Experimental results

GeO2 (298 K) by measurement -> formation enthalpy -128.6 kcal/mol
MgCl2(H2O) by measurement -> formation enthalpy -231.15 kcal/mol
CsF (298 K) by measurement -> formation enthalpy -128 kcal/mol
CaS (291 K) by measurement -> formation enthalpy -113.4 kcal/mol
KO2 (298 K) by measurement -> formation enthalpy -68 kcal/mol
KOH(H2O)2 (298.15 K) by measurement -> formation enthalpy -251.2 kcal/mol
Ca(OH)2 (298 K) by measurement -> formation enthalpy -235.58 kcal/mol
Sr2MgSi2O7 (298 K) by measurement -> formation enthalpy -921.74 kcal/mol
FeSi2.33 (α, 298 K) by measurement -> formation enthalpy -14 kcal/mol
KBrO4 (298 K) by measurement -> formation enthalpy -68.8 kcal/mol
MgMoO4 (298 K) by measurement -> formation enthalpy -329.9 kcal/mol
UO3 (ε, triclinic, 298 K) by measurement -> formation enthalpy -291 kcal/mol
FeAl (Pm-3m, B2) by measurement -> formation enthalpy -12.2 kcal/mol
CsCNS (thiocyanate, 298 K) by measurement -> formation enthalpy -50 kcal/mol
AlCl3(NH3)6 (298 K) by measurement -> formation enthalpy -363.4 kcal/mol
ZnAs2 (298 K) by measurement -> formation enthalpy -10 kcal/mol
SnO2 (298 K) by measurement -> formation enthalpy -138.7 kcal/mol
TlI (298 K) by measurement -> formation enthalpy -29.56 kcal/mol
MgMoO4 (298 K) by measurement -> formation enthalpy -335.5 kcal/mol
MgI2 (298 K) by measurement -> formation enthalpy -86 kcal/mol
NaClO3 (291 K) by measurement -> formation enthalpy -83.6 kcal/mol
LaNi4Fe (298 K) by measurement -> formation enthalpy -31 kcal/mol
Co2P (298 K) by measurement -> formation enthalpy -44.8 kcal/mol
Cs2UO4 (298 K) by measurement -> formation enthalpy -461 kcal/mol